Laboratory data

BeO (ceramic, sintered, bulk density 2.8 g/cm3, 298 K) by measurement -> thermal conductivity 1.592 W/(cm K)